{"formula": "BaPtSi3 (I4mm, BaNiSn3 type, resistivity)", "source": "experimental", "Debye temperature [K]": 345}
{"formula": "Sb (polycrystal, from Moessbauer line area, 4.5-150 K)", "source": "experimental", "Debye temperature [K]": 163}
{"formula": "CdS (hexagonal, calculated from elastic constants, elastic)", "source": "experimental", "Debye temperature [K]": 207}
{"formula": "P (Cmce, black)", "source": "experimental", "Debye temperature [K]": 400}
{"formula": "Mo0.59C0.41 (Fm-3m, polycrystal, alpha-MoC1-x, B1 (NaCl type), computed per mole of Mo atoms, not per all atoms; contains a little eta-MoC1-x, calorimetric)", "source": "experimental", "Debye temperature [K]": 610}
{"formula": "Al (from specific heat near T = half the Debye temperature, calorimetric)", "source": "experimental", "Debye temperature [K]": 385}
{"formula": "Ni (low-temperature limit where available, calorimetric)", "source": "experimental", "Debye temperature [K]": 440}
{"formula": "Al (low-temperature limit, calorimetric, 0 K)", "source": "experimental", "Debye temperature [K]": 428}
{"formula": "Ti (P63/mmc, hcp, from data near room temperature, calorimetric, 298 K)", "source": "experimental", "Debye temperature [K]": 360}
{"formula": "Ba8Cu5Si41 (Pm-3n, clathrate type-I, diffraction)", "source": "experimental", "Debye temperature [K]": 456}
{"formula": "Ni (derived from elastic constants, elastic)", "source": "experimental", "Debye temperature [K]": 413}
{"formula": "La1.8Ba0.2CuO4 (oxygen content 4-y, calorimetric)", "source": "experimental", "Debye temperature [K]": 330}
{"formula": "As (Debye fit where heat capacity is half the Dulong-Petit value, calorimetric)", "source": "experimental", "Debye temperature [K]": 285}
{"formula": "Sc (hex, low-temperature value)", "source": "experimental", "Debye temperature [K]": 359}
{"formula": "Te (0 K)", "source": "experimental", "Debye temperature [K]": 141}
{"formula": "Yb (effective value at T from lattice heat capacity, calorimetric, 4 K)", "source": "experimental", "Debye temperature [K]": 117.6}
{"formula": "Ni (low-temperature limit, calorimetric)", "source": "experimental", "Debye temperature [K]": 456}
{"formula": "Cd (strongly dependent on fitted temperature range, calorimetric)", "source": "experimental", "Debye temperature [K]": 209}
{"formula": "Cu (calorimetric, 0 to 4.25 K)", "source": "experimental", "Debye temperature [K]": 343.8}
{"formula": "HgTe (F-43m, zinc blende, calorimetric)", "source": "experimental", "Debye temperature [K]": 112}
{"formula": "Ne (solid, from T^3 range at low temperature, calorimetric)", "source": "experimental", "Debye temperature [K]": 75}
{"formula": "MgO (periclase, elastic, 298 K)", "source": "experimental", "Debye temperature [K]": 941}
{"formula": "Zr", "source": "experimental", "Debye temperature [K]": 289}
{"formula": "Zr (calorimetric, 12 K)", "source": "experimental", "Debye temperature [K]": 267}